Measured properties

| formula | Vickers hardness [kgf/mm²], lab-measured |
|---|---|
| AlCoCrFe (polycrystal, without oxide dispersion, mechanically alloyed and spark plasma sintered, 298 K) | 1050 |